Experimental results

## Np (orthorhombic, 298 K)
Experimental results
linear thermal expansion coefficient: 28 10⁻⁶/K

## GaSb (polycrystal, 337 K)
Experimental results
linear thermal expansion coefficient: 6.5 10⁻⁶/K

## CsCl (polycrystal, 273 K)
Experimental results
linear thermal expansion coefficient: 54 10⁻⁶/K

## Re (773 K)
Experimental results
linear thermal expansion coefficient: 6.7 10⁻⁶/K

## As2S3 (amorphous)
Experimental results
linear thermal expansion coefficient: 22 10⁻⁶/K

## Al2O3 (ceramic, hot-pressed, fully dense, 293 to 1273 K)
Experimental results
linear thermal expansion coefficient: 8 10⁻⁶/K

## Al2O3 (ceramic, 99.9% pure, fine-grained)
Experimental results
linear thermal expansion coefficient: 7.7 10⁻⁶/K

## Sb (hexagonal, 273 to 373 K)
Experimental results
linear thermal expansion coefficient: 11 10⁻⁶/K

## Y (1200 K)
Experimental results
linear thermal expansion coefficient: 13 10⁻⁶/K

## KNO3 (III, along trigonal [111] axis, along c, 393 K)
Experimental results
linear thermal expansion coefficient: 333 10⁻⁶/K

## Fe2TiO5 (pseudobrookite, Cmcm setting, along a, 293 to 793 K)
Experimental results
linear thermal expansion coefficient: 0.7 10⁻⁶/K

## SiO2 (amorphous, glass fiber)
Experimental results
linear thermal expansion coefficient: 0.5 10⁻⁶/K